| compound | highest zone-centre phonon [cm⁻¹], lab-measured |
|---|---|
| RuO2 (P42/mnm, rutile, B2g, highest of Raman-active modes only) | 716 |
| PbWO4 (I41/a, scheelite, Ag W-O stretch) | 905 |
| MoO3 (b_u Mo-O stretch, 298 K) | 1000 |
| C (P63/mmc, hexagonal graphite, E1u mode, infrared-active, 298 K) | 1590 |
| CuInSe2 (I-42d, chalcopyrite, B2 LO mode) | 233 |
| AlN (P63mc, wurtzite, E1(LO)) | 912 |
| FeNbO4 (P2/c, monoclinic, Ag, highest Raman-active mode) | 818 |
| Hg2Cl2 (I4/mmm, A1g symmetric Hg-Cl stretch) | 270 |
| NaNO2 (B1 LO, asymmetric stretch, 298 K) | 1370 |